Experimental results

formula	Vickers hardness (measured) [GPa]
WB4 (at 4.9 N load)	28.1
NaBr (Fm-3m, NaCl structure, 298 K)	0.129
SiO2 (amorphous, fused silica)	6
LaAl11O18 (ceramic, La-β-Al2O3, sintered at 1625 C for 4 h)	12.6
Ti3AlC2 (polycrystal, 312 MAX phase, 10 N load, 30 um grains)	3.5
Pr (P63/mmc, polycrystal, α, as cast, 298 K)	0.37
Fe80P12.5C7.5 (amorphous, metallic glass)	7.94
NbN (ε, hexagonal)	14